Laboratory data

Measurements on V3Ga0.5Sn0.5 (A15) yield an electron–phonon coupling constant of 0.6. By experiment, one obtains for Ag0.16Zn0.84 an electron–phonon coupling constant of 0.289. Measurements on Ir (from Tc and Debye temperature, assuming mu* = 0.13, McMillan) yield an electron–phonon coupling constant of 0.33. Measurements on Ga (β, tunnelling) yield an electron–phonon coupling constant of 0.97. Measurements on W yield an electron–phonon coupling constant of 0.25. By experiment, one obtains for V (without spin-fluctuation correction, tunnelling) an electron–phonon coupling constant of 0.82. By experiment, one obtains for V3Ga an electron–phonon coupling constant of 1.12. Measurements on Al (empirical value) yield an electron–phonon coupling constant of 0.39. By experiment, one obtains for V3Si (Pm-3n, A15, unirradiated, from measured Tc, mu* 0.13, McMillan) an electron–phonon coupling constant of 0.9. By experiment, one obtains for Cd (McMillan) an electron–phonon coupling constant of 0.42. By experiment, one obtains for Nb3Al (Pm-3n, A15, unirradiated, Allen-Dynes equation from measured Tc, mu* 0.1, McMillan) an electron–phonon coupling constant of 1.4. Measurements on Nb3Al (Eliashberg analysis, tunnelling) yield an electron–phonon coupling constant of 1.7. Measurements on Rh (empirical, from tunnelling, Tc and specific heat) yield an electron–phonon coupling constant of 0.27. Measurements on In0.57Tl0.43 (tunnelling) yield an electron–phonon coupling constant of 0.85. Measurements on SmFeAsO yield an electron–phonon coupling constant of 0.18. Measurements on Mo (Im-3m, bcc, Coulomb pseudopotential taken as 0.13, McMillan) yield an electron–phonon coupling constant of 0.41.